In the laboratory, RbOs2O6 (β-pyrochlore) shows a superconducting temperature of 6.3 K.
In the laboratory, Zn shows a superconducting temperature of 0.855 K.
According to lab measurements, FeSe (P4/nmm, tetragonal, PbO type, zero resistance, Se-deficient FeSe1-x) has a superconducting temperature of 8 K.
In the laboratory, EuBa2Cu3O7.01 (orthorhombic 1-2-3, onset) shows a superconducting temperature of 92 K.
According to lab measurements, UBe13 (Fm-3c, NaZn13 type) has a superconducting temperature of 0.85 K.
According to lab measurements, BaSn5 (P6/mmm, hP6-BaSn5 type) has a superconducting temperature of 4.4 K.
In the laboratory, YBa2Cu3O7 (film, midpoint, film on LaAlO3) shows a superconducting temperature of 91 K.
In the laboratory, YBa2Cu3O7 (ceramic, orthorhombic oxygen-defect perovskite, slightly oxygen deficient, O7-delta) shows a superconducting temperature of 92 K.
In the laboratory, Fe(Te0.8S0.2) (11) shows a superconducting temperature of 10 K.
In the laboratory, Fe3Sc2Si5 (tP40 (Fe3Sc2Si5)) shows a superconducting temperature of 4.52 K.
According to lab measurements, Nb0.63Ti0.37 (annealed 16 h at 1300 C) has a superconducting temperature of 9.2 K.
According to lab measurements, ErRh1.1Sn3.6 (reentrant superconductor) has a superconducting temperature of 1.36 K.
In the laboratory, La1.45Nd0.4Sr0.15CuO4 shows a superconducting temperature of 24 K.
In the laboratory, TlBa2CaCu2O6.5 shows a superconducting temperature of 90 K.
In the laboratory, Zr75Rh25 (amorphous) shows a superconducting temperature of 4.3 K.
In the laboratory, YBa2Cu3O6.8 (approximate value and oxygen content) shows a superconducting temperature of 88 K.
According to lab measurements, La1.85Ca0.15CuO4 (onset) has a superconducting temperature of 20.6 K.
According to lab measurements, Nb0.975Sn0.025 (arc-melted, homogenized at 1200 C) has a superconducting temperature of 6.8 K.
According to lab measurements, AsNi0.25Pd0.75 (Pa-3, C2) has a superconducting temperature of 1.34 K.
In the laboratory, NbO (approximate value) shows a superconducting temperature of 1.5 K.
In the laboratory, C1.35Nb0.1Y0.9 (I-43d, D5c) shows a superconducting temperature of 10.8 K.
In the laboratory, La (Fm-3m, fcc, bulk) shows a superconducting temperature of 6 K.
In the laboratory, Nb (Im-3m, A2) shows a superconducting temperature of 9.22 K.
According to lab measurements, Hg (α, bulk) has a superconducting temperature of 4.153 K.
According to lab measurements, La1.89Ce0.11CuO4 (film, film on MgO with 20 nm BaTiO3 buffer) has a superconducting temperature of 18.5 K.
In the laboratory, GdBa2Cu3O7 (orthorhombic Y123 type, oxygen content 7-x) shows a superconducting temperature of 93.8 K.
In the laboratory, AlSr2Ca2Cu3O9 (Al-1223) shows a superconducting temperature of 78 K.
In the laboratory, V3Ge shows a superconducting temperature of 5.9 K.
In the laboratory, TiN (film, approximate, high-resistivity granular thin film, about 20 nm) shows a superconducting temperature of 3 K.
In the laboratory, Bi2Sr2Ca2Cu3O10 (Bi-2223, approximate, typical value) shows a superconducting temperature of 105 K.
According to lab measurements, Y0.5Nd0.5SrBaCu3O6.94 (polycrystal, orthorhombic perovskite, argon-heated then oxygen-annealed) has a superconducting temperature of 80.54 K.
According to lab measurements, YBa2Cu3O7 (film, sputtered epitaxial film on Al2O3) has a superconducting temperature of 89 K.